Values from experiment

- B4.3C (HK0.1): Knoop hardness (measured) 2950 kgf/mm²